{"formula": "Li2O2 (298 K)", "source": "measured", "formation enthalpy [kJ/mol]": -634.3}
{"formula": "MgSO4 (orthorhombic, 298 K)", "source": "measured", "formation enthalpy [kJ/mol]": -1284.9}
{"formula": "NdBr3", "source": "measured", "formation enthalpy [kJ/mol]": -873}
{"formula": "CaF2 (Fm-3m, fluorite)", "source": "measured", "formation enthalpy [kJ/mol]": -1225}
{"formula": "ScBr3 (298 K)", "source": "measured", "formation enthalpy [kJ/mol]": -711.8}
{"formula": "CdCO3 (298 K)", "source": "measured", "formation enthalpy [kJ/mol]": -751}
{"formula": "Al2O3 (κ, 298.15 K)", "source": "measured", "formation enthalpy [kJ/mol]": -1662.3}
{"formula": "NbOBr3 (298 K)", "source": "measured", "formation enthalpy [kJ/mol]": -747}
{"formula": "KClO4 (298 K)", "source": "measured", "formation enthalpy [kJ/mol]": -431.9}
{"formula": "SrO2 (298 K)", "source": "measured", "formation enthalpy [kJ/mol]": -633.7}
{"formula": "BeS (cubic)", "source": "measured", "formation enthalpy [kJ/mol]": -235}
{"formula": "PCl5 (tetragonal, 298 K)", "source": "measured", "formation enthalpy [kJ/mol]": -445}
{"formula": "SnS (298 K)", "source": "measured", "formation enthalpy [kJ/mol]": -100}
{"formula": "Na2CrO4 (orthorhombic, 298 K)", "source": "measured", "formation enthalpy [kJ/mol]": -1334.3}
{"formula": "MgCl2(H2O)6 (monoclinic, 298 K)", "source": "measured", "formation enthalpy [kJ/mol]": -2499.6}
{"formula": "AlH3 (hexagonal, 298 K)", "source": "measured", "formation enthalpy [kJ/mol]": -11.4}
{"formula": "CuBr2(H2O)4 (298.15 K)", "source": "measured", "formation enthalpy [kJ/mol]": -1322}
{"formula": "NiAl (cubic, 298 K)", "source": "measured", "formation enthalpy [kJ/mol]": -118.4}
{"formula": "ZrSi2 (orthorhombic)", "source": "measured", "formation enthalpy [kJ/mol]": -159.5}
{"formula": "Na2HPO4 (298 K)", "source": "measured", "formation enthalpy [kJ/mol]": -1754.8}
{"formula": "Zn3(PO4)2 (298 K)", "source": "measured", "formation enthalpy [kJ/mol]": -2899.5}
{"formula": "WC (simple hexagonal, 298 K)", "source": "measured", "formation enthalpy [kJ/mol]": -37.5}
{"formula": "WCl4", "source": "measured", "formation enthalpy [kJ/mol]": -443.5}
{"formula": "GdI3 (hexagonal, 298 K)", "source": "measured", "formation enthalpy [kJ/mol]": -594.1}
{"formula": "Na2SO4 (α, rhombic, 298 K)", "source": "measured", "formation enthalpy [kJ/mol]": -1388}
{"formula": "NaBr (298 K)", "source": "measured", "formation enthalpy [kJ/mol]": -360.19}
{"formula": "Rb2NbCl6", "source": "measured", "formation enthalpy [kJ/mol]": -1619}
{"formula": "HgBr2 (orthorhombic)", "source": "measured", "formation enthalpy [kJ/mol]": -169}
{"formula": "Ni3C (298 K)", "source": "measured", "formation enthalpy [kJ/mol]": 38.5}
{"formula": "SiO2 (P3121, α-quartz, 298 K)", "source": "measured", "formation enthalpy [kJ/mol]": -910.9}
{"formula": "FeTiO3 (trigonal, 298 K)", "source": "measured", "formation enthalpy [kJ/mol]": -1235}
{"formula": "Hg2Br2 (I4/mmm, 298 K)", "source": "measured", "formation enthalpy [kJ/mol]": -204.2}